Experiment gives BiMnO3 (pseudo-triclinic perovskite, pseudo-triclinic perovskite subcell) a unit cell of a = 3.935 Å, b = 3.989 Å, c = 3.935 Å. Experiment gives Yb2O2Se (P-3m1, hexagonal La2O3 type) a unit cell of a = 3.761 Å, c = 6.697 Å. Experiments find that SmNi4B (P6/mmm, 298 K) has a unit cell of a = 5.029 Å. Experiments find that V2C (hexagonal close-packed L'3) has a unit cell of a = 2.902 Å, c = 4.577 Å.